Values from experiment

Experiments find that Fe2TiAl has a Curie temperature of 123 K.
Experiments find that CoMnSb (F-43m, C1b) has a Curie temperature of 478 K.
Experiments find that Ho3Fe5O12 has a Curie temperature of 567 K.
Experiments find that Gd2Fe17 (R-3m, Th2Zn17 type) has a Curie temperature of 476 K.
Experiment gives La0.7Sr0.3Mn0.05Co0.95O3 a Curie temperature of 190 K.
Experiments find that MnCo0.53Fe0.47P (Pnma, TiNiSi type, approximate, ferromagnetic phase above antiferromagnetic one, at 0.1 T) has a Curie temperature of 350 K.
Experiment gives BaSrFeReO6 (double perovskite) a Curie temperature of 350 K.
Experiment gives UCu3.5Fe1.5Al7 (polycrystal) a Curie temperature of 32 K.
Experiments find that CrSe2 (monolayer, CVD-grown on WSe2) has a Curie temperature of 65 K.
Experiment gives Sm2Fe17N2.6 a Curie temperature of 743 K.
Experiments find that NdPt2 (Fd-3m, MgCu2 type) has a Curie temperature of 6.7 K.
Experiments find that GdN has a Curie temperature of 69 K.
Experiment gives CoCr2O4 (spinel, ferrimagnetic ordering) a Curie temperature of 93 K.
Experiments find that Gd2CoMnO6 (annealed) has a Curie temperature of 113 K.